{"formula": "AlN (film, clamped, along c)", "source": "experimental", "static permittivity": 8.5}
{"formula": "La0.8Ti0.6Al0.4O3 (ceramic, at microwave frequency)", "source": "experimental", "static permittivity": 40}
{"formula": "Ba0.25Sr0.75Nb2O6 (at 15 MHz, along c)", "source": "experimental", "static permittivity": 3400}
{"formula": "ZrSiO4 (zircon, at 100 MHz, in the basal plane, 293 K)", "source": "experimental", "static permittivity": 12}
{"formula": "NiWO4 (5 to 500 kHz, along c, 298 K)", "source": "experimental", "static permittivity": 19.7}
{"formula": "Ba0.96Ca0.04Ti0.95Zr0.05O3 (ceramic)", "source": "experimental", "static permittivity": 2070}
{"formula": "RbH2AsO4 (paraelectric, point group -42m, unclamped (constant stress), in the basal plane)", "source": "experimental", "static permittivity": 41}
{"formula": "Mg4Nb2O9 (ceramic, corundum-type, at microwave frequencies)", "source": "experimental", "static permittivity": 12.9}
{"formula": "SrTiO3 (amorphous, film, quasi-amorphous polar film, approximate)", "source": "experimental", "static permittivity": 22}
{"formula": "Sm0.5Li0.25Na0.25TiO3 (ceramic, at microwave frequency)", "source": "experimental", "static permittivity": 90}
{"formula": "Mg2Al4Si5O18 (ceramic, cordierite, at 9.375 GHz, 97% dense, 573 K)", "source": "experimental", "static permittivity": 4.42}
{"formula": "CdS (along c)", "source": "experimental", "static permittivity": 9}
{"formula": "ZnSe (clamped, high frequency)", "source": "experimental", "static permittivity": 9.1}
{"formula": "GaN (film, wurtzite, from slope of pair energy versus reciprocal separation, low temperature)", "source": "experimental", "static permittivity": 9.6}
{"formula": "CsH3(SeO3)2 (at 100 kHz, along x3, 273 K)", "source": "experimental", "static permittivity": 12}
{"formula": "SiO2 (amorphous, 50 Hz to 100 MHz, 293 to 423 K)", "source": "experimental", "static permittivity": 3.8}
{"formula": "MgF2 (neither constant stress nor constant strain, in the basal plane)", "source": "experimental", "static permittivity": 5.85}
{"formula": "SbCl3 (at 357 MHz, 291 K)", "source": "experimental", "static permittivity": 5.4}
{"formula": "TlBr (10^3 to 10^7 Hz, 298 K)", "source": "experimental", "static permittivity": 30.3}
{"formula": "PbTiO3 (film, at 1 kHz, sol-gel, random orientation)", "source": "experimental", "static permittivity": 285}
{"formula": "LiNbO3 (eps33, constant stress, along c)", "source": "experimental", "static permittivity": 30}
{"formula": "Ba2NaNb5O15 (unclamped, 10 kHz, along a, 296 K)", "source": "experimental", "static permittivity": 235}
{"formula": "InSb (F-43m, zincblende)", "source": "experimental", "static permittivity": 17.3}
{"formula": "Se (hexagonal (grey, metallic), at 3.3 cm wavelength)", "source": "experimental", "static permittivity": 8.5}